Reported measurements

- ZrO2: work function (measured) 3.4 eV
- Ni (clean surface in vacuum): work function (measured) 5.15 eV
- SiC (P63mc, 6H): work function (measured) 4.8 eV
- W ((134) face): work function (measured) 4.74 eV